Reported measurements

Task: give the experimental result for ZrCr2 (Fd-3m, C15).
Answer: unit cell a = 7.205 Å

Q: What unit cell has been measured for Cr2As (P4/nmm, Cu2Sb type)?
A: a = 3.61 Å, c = 6.33 Å.

Task: give the experimental result for Ca3Si(OH)6(CO3)(SO4)(H2O)12 (thaumasite, 301 K).
Answer: unit cell a = 11.055 Å, c = 10.413 Å

Q: What unit cell has been measured for EuTe (Fm-3m, rock-salt)?
A: a = 6.57 Å.